Values from experiment

Experiment gives Cr2Ta (Fd-3m, C15 Cu2Mg type, low-temperature phase) a unit cell of a = 6.961 Å.
Experiments find that ZnTe (film, 1.2e+20 carriers per cm³, heavily N-doped p-type epitaxial film, surface-normal, along [001]) has a unit cell of a = 6.075 Å.
Experiment gives ZnO (P63mc, powder, wurtzite, in ZnO/ZnFe2O4 mixture from heated natural sphalerite, 1433 K) a unit cell of a = 3.284 Å, c = 5.234 Å.
Experiment gives FePS3 (FePS3 type) a unit cell of b = 10.288 Å.
Experiment gives Np (β, high-temperature phase) a unit cell of a = 4.896 Å, c = 3.387 Å.
Experiment gives MnHo2S4 (MnY2S4 type) a unit cell of a = 12.54 Å, b = 12.66 Å, c = 3.76 Å.
Experiment gives CrSe (P63/mmc, NiAs type) a unit cell of a = 3.69 Å, c = 6.05 Å.
Experiment gives K2(UO2)2(PO4)2(H2O)6 (P4/nmm, meta-ankoleite) a unit cell of a = 6.993 Å, c = 8.891 Å.
Experiments find that ZnGa2S4 (defect chalcopyrite, structure type marked uncertain, 298 K) has a unit cell of a = 5.274 Å, c = 10.44 Å.
Experiment gives TmNi5Ge3 (YNi5Si3 type) a unit cell of a = 19.018 Å, b = 3.84 Å, c = 6.787 Å.
Experiments find that Tb3Ga5O12 (Ia-3d, garnet) has a unit cell of a = 12.35 Å.
Experiment gives Co2Ge3Te3 (rhombohedral, hexagonal setting, 293 K) a unit cell of a = 12.327 Å, c = 15.102 Å.